According to lab measurements, CuInSe2 (film, chalcopyrite, approximate value) has a band gap of 1.02 eV. In the laboratory, ZnO (host of activated phosphor) shows a band gap of 3.25 eV.